Reported measurements

In the laboratory, NiCr2O4 (298 K) shows a formation enthalpy of -1374.1 kJ/mol.
In the laboratory, WO3 (298.15 K) shows a formation enthalpy of -842.91 kJ/mol.
In the laboratory, TaCl3 (298 K) shows a formation enthalpy of -581.6 kJ/mol.
According to lab measurements, Nb2N (hexagonal) has a formation enthalpy of -255.8 kJ/mol.
According to lab measurements, Sm2O3 (monoclinic, 298 K) has a formation enthalpy of -1822.6 kJ/mol.
According to lab measurements, H2SeO4 (P212121, orthorhombic, 298.15 K) has a formation enthalpy of -538.1 kJ/mol.
In the laboratory, FeB (orthorhombic, 298 K) shows a formation enthalpy of -72.8 kJ/mol.
In the laboratory, BaMoO4 (298 K) shows a formation enthalpy of -1507.5 kJ/mol.
According to lab measurements, VO2Cl (298 K) has a formation enthalpy of -776.6 kJ/mol.
In the laboratory, AlOOH (boehmite, 298 K) shows a formation enthalpy of -990.9 kJ/mol.
According to lab measurements, Cu(NO3)2(H2O)3 (C2/c, 298.15 K) has a formation enthalpy of -1218 kJ/mol.
In the laboratory, P2O5 shows a formation enthalpy of -1505 kJ/mol.
In the laboratory, FeCl3 (layer structure) shows a formation enthalpy of -399 kJ/mol.
According to lab measurements, V2O3 (298 K) has a formation enthalpy of -1226 kJ/mol.
According to lab measurements, ScF3 (298 K) has a formation enthalpy of -1629.2 kJ/mol.
In the laboratory, FeCr2O4 (chromite, 298.15 K) shows a formation enthalpy of -1460 kJ/mol.